Laboratory data

Experiments find that CoB (0.5 N load, 298 K) has a microindentation hardness of 11.3 GPa.
Experiment gives NbC (Fm-3m, NaCl type) a microindentation hardness of 23.5 GPa.
Experiment gives CdTe a microindentation hardness of 0.6 GPa.
Experiment gives SiC (P63mc, 6H, 300 K) a microindentation hardness of 25 GPa.
Experiment gives Al2O3 (ceramic, medical-grade, >99.9% alumina, grain size <2.5 um) a microindentation hardness of 23 GPa.
Experiments find that Al2O3 (α) has a microindentation hardness of 25.5 GPa.
Experiment gives Si (Fd-3m, diamond structure) a microindentation hardness of 11.27 GPa.
Experiment gives CdSnAs2 a microindentation hardness of 3.875 GPa.
Experiment gives PrB4 (298 K) a microindentation hardness of 18.9 GPa.
Experiment gives TiO a microindentation hardness of 18 GPa.
Experiment gives BN (cubic) a microindentation hardness of 60 GPa.
Experiments find that TiRh has a microindentation hardness of 5 GPa.